Experimental results

formula, source, optical gap [eV]
"SnO2 (P42/mnm, rutile, direct, light polarised parallel to c, along c)", experimental, 3.93
LaLuO3 (perovskite), experimental, 5.6